Reported measurements

| formula | superconducting temperature [K], measured |
|---|---|
| Ti3Pt | 0.58 |